Experiments find that CdS (P63mc, wurtzite, direct, B exciton) has an exciton binding energy of 30.8 meV.